Laboratory data

Al0.1CrFeCoNi (fcc, average over many dislocations) by measurement -> stacking-fault energy 0.012 J/m²
Al2O3 ((11-20) face, from dissociated basal dislocation in deformed crystal) by measurement -> stacking-fault energy 0.28 J/m²
Ag (ccp) by measurement -> stacking-fault energy 0.016 J/m²
Ag by measurement -> stacking-fault energy 0.021 J/m²
Cu0.86Zn0.14 (intrinsic fault, 298 K) by measurement -> stacking-fault energy 0.025 J/m²
Cu (Fm-3m, fcc) by measurement -> stacking-fault energy 0.045 J/m²
Co by measurement -> stacking-fault energy 0.025 J/m²
Al (corrected for vacancy supersaturation) by measurement -> stacking-fault energy 0.16 J/m²
Cu0.915Al0.085 (intrinsic fault, 298 K) by measurement -> stacking-fault energy 0.017 J/m²
Si by measurement -> stacking-fault energy 0.07 J/m²
Cu0.91Ga0.09 (intrinsic fault, 298 K) by measurement -> stacking-fault energy 0.01 J/m²
Si by measurement -> stacking-fault energy 0.051 J/m²